compound & method & bond length [Å] \\
\hline
Y3Fe5O12 (Ia-3d, garnet, dodecahedral Y (24c), four shorter bonds, for Y-O) & experiment & 2.37 \\
Bi4Se3 (for Bi-Se) & experiment & 2.9 \\
Zn2(NH3)2(NH2)3Cl (P21212, shortest Zn-N, to bridging amide, for Zn-N, 298 K) & experiment & 1.991 \\
CrO3 (bridging O, for Cr-O) & experiment & 1.75 \\
EuSe (Fm-3m, NaCl type, for Eu-Se) & experiment & 3.08 \\
YC2 (I4/mmm, CaC2 type, for C-C, 297 K) & experiment & 1.275 \\
BaNi(CN)4(H2O)4 (C2-N2, within cyanide, for C-N) & experiment & 1.163 \\
ScAs (Fm-3m, NaCl type (B1), for Sc-As) & experiment & 2.74 \\
Zr70Ni10Au20 (amorphous, for Au-Au) & experiment & 3.05 \\
P (gamma-P4 (white), for P-P) & experiment & 2.17 \\
BaLiB9O15 (average over the Ba coordination shell, for Ba-O) & experiment & 2.878 \\
CrN (Fm-3m, NaCl type, for Cr-N) & experiment & 2.07 \\
ZnAl2S4 (Fd-3m, spinel, for Zn-S) & experiment & 2.43 \\
CdO (not zinc blende structure, for Cd-O) & experiment & 2.35 \\
Al14Gd5Si (P63/mmc, powder, Ni3Sn type, Al sites shared with Si, for Al-Al) & experiment & 2.738 \\
BaFe2S4 (for Fe-S) & experiment & 2.316 \\
U3Si2 (tetragonal, for Si-Si) & experiment & 2.3 \\
PuFe2 (Fd-3m, Cu2Mg type, Pu-rich, for Pu-Pu) & experiment & 3.114 \\
LaAl3 (P63/mmc, powder, Ni3Sn type, for Al-Al) & experiment & 2.75 \\
NaNdSiO4 (Pna21, orthorhombic, Pna21, average over 8-coordinate Nd sites, for Nd-O) & experiment & 2.45 \\
Ag2S (acanthite, quasi-linear Ag site, second bond, for Ag-S) & experiment & 2.45 \\
CaNi(CN)4(H2O)5 (C4-N4, within cyanide, for C-N) & experiment & 1.133 \\
Na3ScSi2O7 (Pnma, average over ScO6 octahedron, for Sc-O) & experiment & 2.1 \\
NaF (Fm-3m, NaCl structure, for Na-F, 298 K) & experiment & 2.3164 \\